| formula | ferroelectric Curie temperature [°C], measured |
|---|---|
| Bi4Ti3O12 (Aurivillius, approximate, on cooling) | 672 |
| BaTiO3 (ceramic, sintered at 1360 C without pressure, grain size 3.8 um) | 111.5 |